Reported measurements

Measurements on Re (polycrystal, 573.2 K) yield a resistivity of 39.7 μΩ cm.
Measurements on W (approximate, 273 K) yield a resistivity of 5 μΩ cm.
By experiment, one obtains for Ni (ideal part, residual resistivity excluded, 298 K) a resistivity of 6.85 μΩ cm.
By experiment, one obtains for Bi (77 K) a resistivity of 35 μΩ cm.
By experiment, one obtains for YBa2Cu3O7 (film, at 48 GHz, oxygen 7-δ, near optimal doping, in the basal plane, 100 K) a resistivity of 130 μΩ cm.
By experiment, one obtains for Ir (fcc, 298 K) a resistivity of 4.85 μΩ cm.
By experiment, one obtains for Al (Fm-3m, fcc, 300 K) a resistivity of 2.65 μΩ cm.
Measurements on Ti (ideal part, residual resistivity subtracted, 298 K) yield a resistivity of 46.1 μΩ cm.
By experiment, one obtains for Al (hard drawn, 293 K) a resistivity of 2.92 μΩ cm.
By experiment, one obtains for Cu3Pt (ordered, phonon part only, 298 K) a resistivity of 2.7 μΩ cm.
Measurements on Cu0.951Zn0.049 (polycrystal, 293 K) yield a resistivity of 2.92 μΩ cm.
By experiment, one obtains for W (273 K) a resistivity of 4.85 μΩ cm.